Experimental results

## CuCr0.75Rh1.25Se4 (Fd-3m, spinel)
Experimental results
Curie-Weiss temperature: 210 K

## MnTe
Experimental results
Curie-Weiss temperature: -715 K